K2CdNi(NO2)6 (J2_1 or related) by measurement -> unit cell a = 10.3 Å
KPb4(PO4)3 (P63/m, powder) by measurement -> unit cell a = 9.828 Å, c = 7.301 Å
Na0.55TiS2 (powder) by measurement -> unit cell a = 3.433 Å, c = 20.94 Å
Ni10P3Sn (as-cast multiphase sample) by measurement -> unit cell c = 9.64 Å
LaCu2In (Fm-3m, MnCu2Al type) by measurement -> unit cell a = 6.845 Å
Ti3SnC2 (MAX phase) by measurement -> unit cell a = 3.13 Å, c = 18.65 Å
Mn2N (hcp) by measurement -> unit cell c = 4.529 Å
AgCrS2 (rhombohedral) by measurement -> unit cell a = 3.496 Å, c = 20.53 Å
UO3 (δ, cubic) by measurement -> unit cell a = 4.15 Å
ZnSO4 (zinkosite, barite type) by measurement -> unit cell a = 8.588 Å, b = 6.74 Å, c = 4.77 Å
LiC6 (Li-Li repeat distance along c, stage 1 graphite intercalation compound) by measurement -> unit cell c = 3.7 Å
SrBi2Ta2O9 (ceramic, sintered at 1150 C) by measurement -> unit cell a = 5.524 Å, b = 5.534 Å, c = 25.1 Å
BaCu (P63/mmc) by measurement -> unit cell a = 4.499 Å, c = 16.25 Å
Nb5Si3 (P63/mcm, D8_8) by measurement -> unit cell a = 7.52 Å, c = 5.24 Å
FeO1.107 (Fm-3m, powder, wüstite, NaCl type) by measurement -> unit cell a = 4.281 Å
GdNi5 (P6/mmm, CaCu5 type) by measurement -> unit cell a = 4.906 Å, c = 3.968 Å
La1.9Sr0.1CuO4 (I4/mmm) by measurement -> unit cell a = 3.784 Å, b = 3.784 Å, c = 13.211 Å
LuFeMgO4 (R-3m, (1,1)-type) by measurement -> unit cell a = 3.415 Å
CaSiO3 (pseudowollastonite, triclinic cell, 298 K) by measurement -> unit cell a = 6.9 Å, b = 11.78 Å, c = 19.65 Å
GeFe2O4 (Fd-3m, spinel) by measurement -> unit cell a = 8.411 Å
Ti0.75Nb0.25 (polycrystal, bcc, cold-worked 99.9%) by measurement -> unit cell a = 3.29 Å
Ti0.535Ni0.37Cu0.095 (Pm-3m, film, B2) by measurement -> unit cell a = 3.032 Å
CaTi0.05Sn0.95SiO5 (malayaite, 298 K) by measurement -> unit cell a = 7.149 Å, b = 8.906 Å, c = 6.667 Å
K2Zr(S2O7)3(H2SO4) by measurement -> unit cell a = 7.591 Å, b = 11.02 Å, c = 13.376 Å
Dy(OH)3 (P63/m, hexagonal) by measurement -> unit cell a = 6.28 Å, c = 3.569 Å
Cs2NaYbCl6 (Fm-3m, elpasolite (cubic K2NaAlF6 type)) by measurement -> unit cell a = 10.677 Å
Rb2NaCuF6 (Fm-3m, cubic elpasolite) by measurement -> unit cell a = 8.368 Å
CsSeH (Pm-3m, CsCl type) by measurement -> unit cell a = 4.437 Å
Ag2Te (β, monoclinic) by measurement -> unit cell a = 8.185 Å
CsMnVF6 (Fd-3m, powder, modified pyrochlore (RbNiCrF6 type)) by measurement -> unit cell a = 10.57 Å
Co(NH3)6(PF6)3 (J2_1 or related structure) by measurement -> unit cell a = 11.67 Å
NbSe2 (hexagonal) by measurement -> unit cell a = 3.45 Å